Reported measurements

## Tb (P63/mmc, hcp)
Lab-measured results
Néel temperature: 230.2 K

## Ho (hexagonal, helical to paramagnetic)
Lab-measured results
Néel temperature: 133 K

## CsFeF4 (α)
Lab-measured results
Néel temperature: 160.3 K

## MgV2O4
Lab-measured results
Néel temperature: 45 K

## Ho5Co6Sn18 (I41/acd, Tb5Rh6Sn18 type, antiferromagnetic-like transition below a ferromagnetic one)
Lab-measured results
Néel temperature: 7.6 K

## NaFe3(SO4)2(OH)6 (R-3m, jarosite)
Lab-measured results
Néel temperature: 62 K

## NdCrO3 (Pnma, Nd sublattice)
Lab-measured results
Néel temperature: 10 K

## BaMnF4 (weak ferromagnetism from spin canting)
Lab-measured results
Néel temperature: 26 K

## Cr3S4 (monoclinic defect NiAs-Cd(OH)2 type)
Lab-measured results
Néel temperature: 280 K

## GdAu
Lab-measured results
Néel temperature: 31 K

## PrBa2(Cu0.9Fe0.1)3O6.9 (tetragonal, Cu(2) site, Fe probe)
Lab-measured results
Néel temperature: 325 K

## FeOOH (powder, goethite, well-crystallized natural goethite)
Lab-measured results
Néel temperature: 400 K

## YbAlO3 (perovskite, approximate value)
Lab-measured results
Néel temperature: 0.8 K

## NiBr2(H2O)6 (monoclinic)
Lab-measured results
Néel temperature: 8.3 K

## ErBa2Cu3O7 (rare-earth sublattice ordering, for Er)
Lab-measured results
Néel temperature: 0.6 K

## Tb (paramagnetic to helical transition)
Lab-measured results
Néel temperature: 230 K

## Mn3B2O6 (Pnnm, polycrystal, kotoite, susceptibility peak; small break also near 55 K)
Lab-measured results
Néel temperature: 35 K

## CeMg3
Lab-measured results
Néel temperature: 4.1 K

## Rb2FeF5 (Pnma)
Lab-measured results
Néel temperature: 8 K

## GdPd2Ge (Pnma, Fe3C type)
Lab-measured results
Néel temperature: 7.2 K

## KMnF3
Lab-measured results
Néel temperature: 86 K

## (Cu0.95Zn0.05)3Mo2O9 (5.0% Zn substituted for Cu)
Lab-measured results
Néel temperature: 4 K

## GdNiSi2 (Cmcm, CeNiSi2 type)
Lab-measured results
Néel temperature: 21 K

## U2Os3Al9
Lab-measured results
Néel temperature: 7 K